Measured properties

composition	magnetic order (measured)
Mn3Zn0.5Ge0.5N	antiferromagnetic